In the laboratory, AuCd (AuCd type, room-temperature phase) shows a unit cell of a = 3.15 Å, c = 4.75 Å. According to lab measurements, CaCeF6 (hexagonal) has a unit cell of a = 6.9 Å, c = 7.09 Å.